Reported measurements

- NaBr (80 K): elastic constant C44 (measured) 10.6 GPa
- VN (film, cubic, epitaxial (001) film on MgO): elastic constant C44 (measured) 133 GPa
- InSe: elastic constant C44 (measured) 12 GPa
- Rb (cubic, 170 K): elastic constant C44 (measured) 1.71 GPa